composition, source, longitudinal speed of sound [km/s]
"Mn2SiO4 (olivine, Hill average of single-crystal constants, 298 K)", lab-measured, 6.988
"CsPbCl3 (Pm-3m, cubic perovskite, isotropic Hill average from single-crystal constants, 323 K)", lab-measured, 2.594